Measured properties

## MnSb (hexagonal, 298 K)
Experimental results
formation enthalpy: -27.2 kJ/mol

## C (Fd-3m, diamond, 298.15 K)
Experimental results
formation enthalpy: 1.821 kJ/mol

## P (red, 298 K)
Experimental results
formation enthalpy: -17.4 kJ/mol

## RuSi (298 K)
Experimental results
formation enthalpy: -67 kJ/mol

## Ca4Al2O7(H2O)19 (298 K)
Experimental results
formation enthalpy: -10079 kJ/mol

## BeSO4 (298 K)
Experimental results
formation enthalpy: -1205 kJ/mol

## MnO (Fm-3m, rocksalt, 298 K)
Experimental results
formation enthalpy: -385.3 kJ/mol

## NaHSO4 (triclinic)
Experimental results
formation enthalpy: -1125 kJ/mol

## Ca(OH)2 (trigonal)
Experimental results
formation enthalpy: -985 kJ/mol

## AgAsSe2 (298 K)
Experimental results
formation enthalpy: -54.4 kJ/mol

## K2IrCl6 (298 K)
Experimental results
formation enthalpy: -1197 kJ/mol

## Li2S (Fm-3m, C1, 298.15 K)
Experimental results
formation enthalpy: -447.27 kJ/mol

## PbCO3 (cerussite, 298 K)
Experimental results
formation enthalpy: -700 kJ/mol

## GdCl3 (hexagonal, 298 K)
Experimental results
formation enthalpy: -1007.6 kJ/mol

## Dy2O3
Experimental results
formation enthalpy: -1860 kJ/mol

## Al2Si2O5(OH)4 (kaolinite, 298.15 K)
Experimental results
formation enthalpy: -4109.6 kJ/mol